Values from experiment

## Si (Fd-3m, at 2050 nm, diamond)
Measured results
refractive index: 3.45

## BN (at 589 nm, hexagonal graphite-like, along c)
Measured results
refractive index: 1.72

## Fe (at 1240 nm)
Measured results
refractive index: 3.43

## SrF2 (film, at 10000 nm, e-beam evaporated)
Measured results
refractive index: 1.3